Laboratory data

compound, source, standard entropy [J/(mol K)]
Eu (298 K), measured, 77.78
PbF2 (298 K), measured, 113
"VO2 (II, 298 K)", measured, 51.57
TlI (298 K), measured, 127.86